{"formula": "Ag0.899Pd0.101 (nominal composition, converted from wt%)", "source": "experimental", "resistivity [μΩ cm]": 5.3}
{"formula": "Mo (298 K)", "source": "experimental", "resistivity [μΩ cm]": 5.46}
{"formula": "TiSi (rhombic)", "source": "experimental", "resistivity [μΩ cm]": 63}
{"formula": "Ti (P63/mmc, hcp)", "source": "experimental", "resistivity [μΩ cm]": 42.7}
{"formula": "Cu0.55Ni0.45 (constantan, 57 wt% Cu, 43 wt% Ni)", "source": "experimental", "resistivity [μΩ cm]": 49}
{"formula": "Ba (residual resistivity subtracted, 273.15 K)", "source": "experimental", "resistivity [μΩ cm]": 36}
{"formula": "Ni3Al (Pm-3m, L1_2)", "source": "experimental", "resistivity [μΩ cm]": 32.59}
{"formula": "MnTa3S6 (layered crystal, 298 K)", "source": "experimental", "resistivity [μΩ cm]": 130}
{"formula": "Ag (electrical conductivity, approximate, 298 K)", "source": "experimental", "resistivity [μΩ cm]": 1.61}
{"formula": "Na (273 K)", "source": "experimental", "resistivity [μΩ cm]": 4.34}
{"formula": "WSi2 (tetragonal)", "source": "experimental", "resistivity [μΩ cm]": 13}
{"formula": "Nb0.217Ti0.783 (65 wt% Ti, as-drawn cold-worked wire, before precipitation heat treatment, 300 K)", "source": "experimental", "resistivity [μΩ cm]": 116}